formula & method & unit cell \\
\hline
Nb0.815Zr0.098V0.087 (bcc β solid solution, cold-worked, annealed at 900 C for 1 h) & experiment & a = 3.306 Å \\
VC & experiment & a = 4.18 Å \\
Be (hexagonal, two atoms per cell, X-ray value from 1930s, angstrom probably kX unit) & experiment & c = 3.578 Å \\
Sm2Te3 (Sb2S3 type) & experiment & a = 12.06 Å, b = 4.34 Å, c = 11.86 Å \\
Th2Se5 (P42/nmc, tetragonal) & experiment & a = 5.623 Å \\
Pb2Bi2Se5 (film, hP9) & experiment & a = 4.22 Å \\
BaZrO3 (cubic perovskite) & experiment & a = 4.192 Å \\
Mn2TiO4 (Fd-3m, β, cubic spinel) & experiment & a = 8.677 Å \\
TlF & experiment & a = 5.19 Å, b = 5.506 Å, c = 6.092 Å \\
CaB2Si2O8 (danburite) & experiment & a = 7.72 Å, b = 8.75 Å, c = 8.01 Å \\
Nb2O5 (B-Nb2O5, B2/b setting, unique axis c, gamma 105.05 deg) & experiment & a = 12.73 Å, b = 5.56 Å, c = 4.88 Å \\
SmTaO4 (monoclinic) & experiment & b = 11.137 Å \\
Dy (α', orthorhombic, 86 K) & experiment & a = 3.595 Å, b = 6.184 Å, c = 5.678 Å \\
ZrSe1.865 (powder) & experiment & a = 3.769 Å, c = 6.147 Å \\
Fe6(OH)12SO4 (green rust GR2) & experiment & a = 5.524 Å, c = 11.01 Å \\
InGaMgO4 (R-3m, (1,1)-type) & experiment & c = 25.65 Å \\
KYbP4O12(H2O)6 & experiment & a = 8.611 Å, b = 11.977 Å, c = 14.835 Å \\
BaCoF4 & experiment & a = 5.852 Å, b = 14.628 Å, c = 4.21 Å \\
NpN (Fm-3m, NaCl type) & experiment & a = 4.898 Å \\
WB (Bf, phase above 1850 C) & experiment & a = 3.19 Å, b = 8.4 Å, c = 3.07 Å \\
Al5Pd (decagonal quasicrystal, rounded period along tenfold axis, along c) & experiment & c = 16 Å \\
LiYS2 (Fm-3m, NaCl type, disordered cations) & experiment & a = 5.473 Å \\
Er2SnSe4 (hexagonal) & experiment & a = 12.76 Å, c = 14.54 Å \\
TbCo4B (P6/mmm, CeCo4B type, 298 K) & experiment & c = 6.863 Å \\